By experiment, one obtains for BiMn (hP4) a unit cell of a = 4.29 Å.
By experiment, one obtains for SiC (listed as wurtzite, but c matches 6H, 300 K) a unit cell of a = 3.086 Å, c = 15.117 Å.
By experiment, one obtains for TiCu (δ, L2a) a unit cell of a = 4.45 Å, c = 2.87 Å.
Measurements on Zr2SnC (211 MAX phase) yield a unit cell of a = 3.358 Å, c = 14.57 Å.
By experiment, one obtains for PH3 (powder, I, cubic, P atoms on fcc lattice, 135 K) a unit cell of a = 6.31 Å.
By experiment, one obtains for Na5Co3F14 (chiolite-related tetragonal) a unit cell of a = 7.3 Å, c = 10.21 Å.
Measurements on Cu2ZnSiS4 (orthorhombic, wurtzite-derived) yield a unit cell of b = 6.396 Å.
By experiment, one obtains for Nb3As (P42/n, Ti3P type) a unit cell of a = 10.289 Å, c = 5.191 Å.
By experiment, one obtains for Se (α-monoclinic) a unit cell of a = 9.05 Å, b = 9.08 Å, c = 11.6 Å.
By experiment, one obtains for Sr1.8Eu0.2FeMoO6 (Fm-3m, cubic double perovskite, 23.09% Fe/Mo antisite defects) a unit cell of a = 7.883 Å.
By experiment, one obtains for HNO3 (monoclinic) a unit cell of a = 16.23 Å, b = 8.57 Å, c = 6.31 Å.
Measurements on YFe6Co4Si2 (I4/mmm, ThMn12 type) yield a unit cell of a = 8.421 Å, c = 4.73 Å.
By experiment, one obtains for Al1.625N0.375O1.875 (γ, 37.5 mol% AlN) a unit cell of a = 7.951 Å.
Measurements on LiNi0.5Mn1.5O4 (powder, spinel, heated in oxygen, regular cooling) yield a unit cell of a = 8.173 Å.
By experiment, one obtains for Ca2GeS4 (orthorhombic) a unit cell of b = 8.2 Å.
Measurements on ThN (Fm-3m, rocksalt) yield a unit cell of a = 5.167 Å.